Values from experiment

composition, source, density [g/cm³]
"FeTiO3 (R-3, ilmenite, at STP)", lab-measured, 4.788
"Ca3Si6O15(H2O)6 (okenite, calculated from X-ray cell)", lab-measured, 2.24